Reported measurements

## La0.80Al0.20 (amorphous, mu* = 0.13, Debye temperature estimated by scaling, McMillan)
Experimental results
electron–phonon coupling constant: 0.82

## Tl0.9Te0.1 (amorphous, film, tunnelling)
Experimental results
electron–phonon coupling constant: 1.7

## Pb
Experimental results
electron–phonon coupling constant: 1.6

## LiTi2O4 (spinel, from ratio of specific-heat to susceptibility density of states)
Experimental results
electron–phonon coupling constant: 0.34

## Nb (from Tc with mu* = 0.13, McMillan)
Experimental results
electron–phonon coupling constant: 0.96

## Nb0.6Mo0.4 (Im-3m, bcc, McMillan)
Experimental results
electron–phonon coupling constant: 0.41

## Mo (empirical, from tunnelling, Tc and specific heat)
Experimental results
electron–phonon coupling constant: 0.44

## Ag0.25Zn0.75
Experimental results
electron–phonon coupling constant: 0.312